Task: give the experimental result for Ta (0 K).
Answer: shear modulus 69 GPa

Task: give the experimental result for SiC (ceramic, α (mainly 6H), hot-pressed, Al-based sintering aid).
Answer: shear modulus 195 GPa